{"formula": "CdCl2 (298 K)", "source": "experimental", "heat capacity [J/(mol K)]": 73.22}
{"formula": "Mg(OH)2 (298 K)", "source": "experimental", "heat capacity [J/(mol K)]": 80.7}
{"formula": "SbF3 (298.15 K)", "source": "experimental", "heat capacity [J/(mol K)]": 90.2}
{"formula": "CaCl2(H2O)6 (298 K)", "source": "experimental", "heat capacity [J/(mol K)]": 363}
{"formula": "Cd3(SO4)3(H2O)8 (298 K)", "source": "experimental", "heat capacity [J/(mol K)]": 638}
{"formula": "MnO2 (P42/mnm, pyrolusite, 294 K)", "source": "experimental", "heat capacity [J/(mol K)]": 56.7}
{"formula": "Au (Fm-3m, fcc)", "source": "experimental", "heat capacity [J/(mol K)]": 25.31}
{"formula": "PbO (mean over 32-212 F, 273 to 373 K)", "source": "experimental", "heat capacity [J/(mol K)]": 51.4}
{"formula": "Cd (298 K)", "source": "experimental", "heat capacity [J/(mol K)]": 25.89}
{"formula": "Al2Se3 (Cc, monoclinic, 298.15 K)", "source": "experimental", "heat capacity [J/(mol K)]": 118}
{"formula": "SnO (298 K)", "source": "experimental", "heat capacity [J/(mol K)]": 44.3}
{"formula": "Ag (approximate, at ordinary temperatures)", "source": "experimental", "heat capacity [J/(mol K)]": 25.3}
{"formula": "CdSe (P63mc, wurtzite (α), 298.15 K)", "source": "experimental", "heat capacity [J/(mol K)]": 49.43}
{"formula": "FeSO4 (298 K)", "source": "experimental", "heat capacity [J/(mol K)]": 100.58}
{"formula": "Mn (I-43m, α, 298 K)", "source": "experimental", "heat capacity [J/(mol K)]": 26.2}
{"formula": "CaCl2(H2O)6", "source": "experimental", "heat capacity [J/(mol K)]": 322.1}
{"formula": "Sr3U2O9 (from fit to enthalpy increments 300 to 1000 K, 298.15 K)", "source": "experimental", "heat capacity [J/(mol K)]": 301.8}
{"formula": "Ni (293 K)", "source": "experimental", "heat capacity [J/(mol K)]": 27.6}
{"formula": "AlI3 (from polynomial fit to data, 298 K)", "source": "experimental", "heat capacity [J/(mol K)]": 98.916}
{"formula": "Pb2O3 (298.15 K)", "source": "experimental", "heat capacity [J/(mol K)]": 104.9}
{"formula": "KCoF3 (Pm-3m, cubic perovskite, 298 K)", "source": "experimental", "heat capacity [J/(mol K)]": 120.7}
{"formula": "Cr (298 K)", "source": "experimental", "heat capacity [J/(mol K)]": 23.34}
{"formula": "Pb (fcc, 273 K)", "source": "experimental", "heat capacity [J/(mol K)]": 26.1}
{"formula": "Li2CO3 (C2/c, monoclinic, 298 K)", "source": "experimental", "heat capacity [J/(mol K)]": 97.4}
{"formula": "SnO2 (cassiterite, 289 to 371 K)", "source": "experimental", "heat capacity [J/(mol K)]": 58.8}
{"formula": "SiO2 (amorphous, fused silica, 99.99% pure, 296 K)", "source": "experimental", "heat capacity [J/(mol K)]": 44.4}
{"formula": "HfI4 (298.15 K)", "source": "experimental", "heat capacity [J/(mol K)]": 144.3}
{"formula": "CaCO3 (R-3c, calcite, coarse, 99.97% pure, 294.3 K)", "source": "experimental", "heat capacity [J/(mol K)]": 81.35}
{"formula": "Se (grey, 298 K)", "source": "experimental", "heat capacity [J/(mol K)]": 25.3}
{"formula": "MgO", "source": "experimental", "heat capacity [J/(mol K)]": 37.4}
{"formula": "Mo (293 K)", "source": "experimental", "heat capacity [J/(mol K)]": 24.3}
{"formula": "NaVO3 (298 K)", "source": "experimental", "heat capacity [J/(mol K)]": 100}